Experimental results

formula, source, magnetic order
Sr2CoOsO6 (double perovskite), lab-measured, antiferromagnetic
"CdCr2O4 (helical, incommensurate, tetragonally distorted spinel)", lab-measured, antiferromagnetic